Reported measurements

Experiments find that Mn0.98Zn0.06Fe1.96O4 (90 K) has a magnetic anisotropy constant of -0.0197 MJ/m³.
Experiments find that Fe0.1Ni0.9 (573 K) has a magnetic anisotropy constant of 0 MJ/m³.
Experiments find that Mn0.98Co0.038Fe1.97O4 (295 K) has a magnetic anisotropy constant of -0.0007 MJ/m³.
Experiment gives FePd (L1_0, uniaxial constant Ku, 298 K) a magnetic anisotropy constant of 1.8 MJ/m³.
Experiments find that Fe2O3 (gamma) has a magnetic anisotropy constant of -0.00464 MJ/m³.
Experiments find that Ni0.76Fe2.16O4 (293 K) has a magnetic anisotropy constant of -0.0039 MJ/m³.
Experiments find that YCo11Ti (I4/mmm, ThMn12 type) has a magnetic anisotropy constant of -0.47 MJ/m³.
Experiments find that BaFe18O27 (uniaxial Ku1, 83 K) has a magnetic anisotropy constant of 0.35 MJ/m³.